Experimental results

As measured, XeF6 (monoclinic, 298 K) is found to have a density of 3.6 g/cm³. (NH4)2PdCl4 (tetragonal, 298 K) was studied experimentally, and its density equals 2.2 g/cm³. As measured, Zr3Rh (amorphous, melt-spun metallic glass, nominal composition) is found to have a density of 7.5 g/cm³. ZrC (theoretical (fully dense)) was studied experimentally, and its density equals 6.7 g/cm³. Al2O3 (800 K) was studied experimentally, and its density equals 3.9 g/cm³. Hg3Se2HfCl6 (monoclinic, calculated from X-ray cell) was studied experimentally, and its density equals 5.9 g/cm³. As measured, SiO2 (tridymite (orthorhombic), natural mineral, specific gravity) is found to have a density of 2.3 g/cm³. Mn3O4 (I41/amd, hausmannite) was studied experimentally, and its density equals 4.8 g/cm³. Cr2Ta (P63/mmc, C14) was studied experimentally, and its density equals 11 g/cm³. As measured, TiB2 (P6/mmm, AlB2 type) is found to have a density of 4.5 g/cm³. Pu3In (Pm-3m, AuCu3 type) was studied experimentally, and its density equals 13 g/cm³. As measured, Gd (Im-3m, β, above 1264 C) is found to have a density of 7.8 g/cm³. As measured, Te (grey) is found to have a density of 6.2 g/cm³. LiAlSiO4 (R-3, eucryptite) was studied experimentally, and its density equals 2.7 g/cm³. Zn(BPO4(OH)2) (orthorhombic, calculated from X-ray cell) was studied experimentally, and its density equals 3.1 g/cm³. Cu2MnSiS4 (orthorhombic, calculated from X-ray cell) was studied experimentally, and its density equals 3.7 g/cm³. As measured, KAlSi3O8 (orthoclase, printed as specific gravity) is found to have a density of 2.6 g/cm³. Al (fc cubic, 293 K) was studied experimentally, and its density equals 2.7 g/cm³. As measured, Sb (trigonal) is found to have a density of 6.7 g/cm³. Y6Si2.5S14 (hexagonal, 173 K) was studied experimentally, and its density equals 3.7 g/cm³. As measured, W18O49 (γ, theoretical (X-ray) density) is found to have a density of 7.8 g/cm³. SiO2 (amorphous, quartz amorphised by neutron irradiation, 1.5e20/cm2) was studied experimentally, and its density equals 2.3 g/cm³. As measured, Ag2CdGeS4 (Pna21, orthorhombic, Pna2_1) is found to have a density of 4.8 g/cm³. BaSO4 (baryte, given as specific gravity) was studied experimentally, and its density equals 4.5 g/cm³.